{"formula": "Pr0.28Gd0.08Ca0.64MnO3 (polycrystal, orthorhombic)", "source": "lab-measured", "unit cell": "a = 5.35 Å, b = 5.37 Å, c = 7.55 Å"}
{"formula": "AsNCr3 (I4/mcm, tetragonal antiperovskite)", "source": "lab-measured", "unit cell": "a = 5.36 Å, c = 8.07 Å"}
{"formula": "PbCu(SO4)(OH)2 (linarite)", "source": "lab-measured", "unit cell": "a = 9.69 Å, b = 5.65 Å, c = 4.69 Å"}
{"formula": "Pd2Si (film, hexagonal)", "source": "lab-measured", "unit cell": "a = 6.49 Å, c = 3.43 Å"}